What is the energy gap of LaPd2As2? It has none, as it is a metal. For Nb3As, the energy gap is zero.